When Nd2Sn2O7 (Fd-3m, pyrochlore) is measured, the unit cell is a = 10.563 Å. When SnTe (300 K) is measured, the unit cell is a = 6.313 Å. Researchers measured Bi2Sr2Ho1.64Ce0.36Cu2O10 (P4/nmm) and found that its unit cell is a = 3.84 Å, c = 17.86 Å. When Nd2CoGe2 (Sc2CoSi2 type) is measured, the unit cell is a = 10.882 Å, b = 10.438 Å, c = 4.301 Å. When Mn2B (I4/mcm, CuAl2 type) is measured, the unit cell is a = 5.148 Å, c = 4.208 Å. Researchers measured Zr3Sn (Pm-3n, A15, rapidly quenched) and found that its unit cell is a = 5.65 Å. When La (Fm-3m, β, fcc, high-temperature phase) is measured, the unit cell is a = 5.303 Å. When MnHP2O7 is measured, the unit cell is a = 7.951 Å, b = 12.645 Å, c = 4.922 Å. When Pt3Pb (Pm-3m, L1_2) is measured, the unit cell is a = 4.058 Å. When La1.92Sr0.08CuO4 (powder) is measured, the unit cell is a = 3.773 Å, c = 13.163 Å. When Sm6WO12 (tetragonal) is measured, the unit cell is a = 5.412 Å, c = 5.405 Å. When Ni75.3Al24.7 (Pm-3m, L1_2, homogenized and aged, 293 K) is measured, the unit cell is a = 3.571 Å. When Cd0.9Zn0.1S (film, hexagonal, nanocrystalline, about 2 nm crystallites, single broad peak, along c) is measured, the unit cell is c = 6.626 Å. Researchers measured Ca6Fe2(SO4)2.4(B(OH)4)1.2(OH)12(H2O)25 (P31c, sturmanite) and found that its unit cell is a = 11.16 Å, c = 21.79 Å. Researchers measured Ga2Se3 (defect sphalerite) and found that its unit cell is a = 5.422 Å. Researchers measured (NH4)0.5Co1.25(H2O)2(BP2O8)(H2O)0.5 (hexagonal) and found that its unit cell is a = 9.491 Å, c = 15.582 Å. Researchers measured Cu0.6Cd0.7In6Se10 (hexagonal) and found that its unit cell is a = 4.05 Å. Researchers measured Al2O3 (δ', spinel type, cations statistically distributed over tetrahedral and octahedral sites) and found that its unit cell is a = 3.95 Å. When K2Nb(O2)F5(H2O) (monoclinic) is measured, the unit cell is a = 8.84 Å, b = 8.821 Å, c = 26.97 Å. When Cu69.4Ni3.44Al27.17 (Fm-3m, DO3 cubic austenite) is measured, the unit cell is a = 5.841 Å. When PdAl (Pm-3m, B2, phase stable above 700 C) is measured, the unit cell is a = 3.03 Å. Researchers measured Pb2Cl2(CO3) (phosgenite) and found that its unit cell is a = 8.139 Å, c = 8.856 Å. Researchers measured EuSr7Al10Si36 (Pm-3n, powder, type I clathrate, 298 K) and found that its unit cell is a = 10.454 Å. Researchers measured Eu2O2SO4 (powder, orthorhombic) and found that its unit cell is c = 13.05 Å. When U2OsAl3 (P63/mmc, MgZn2 type) is measured, the unit cell is a = 5.38 Å, c = 8.482 Å. Researchers measured Co1.25Ge0.25Al1.5O4 (Fd-3m, spinel) and found that its unit cell is a = 8.156 Å. Researchers measured Ce2(CO3)3(H2O)4 (calkinsite) and found that its unit cell is a = 9.57 Å, b = 12.65 Å, c = 8.94 Å. When K4Sn2Se6 (triclinic) is measured, the unit cell is a = 8.625 Å. Researchers measured (NH4)2SeCl6 (Fm-3m, antifluorite structure) and found that its unit cell is a = 9.962 Å. Researchers measured TiP2 and found that its unit cell is b = 3.346 Å. Researchers measured Gd4.33Ho4.33(SiO4)6(OH)2 (P63/m, apatite) and found that its unit cell is a = 9.314 Å, c = 6.701 Å. Researchers measured CoMnSb (half-Heusler) and found that its unit cell is a = 5.87 Å.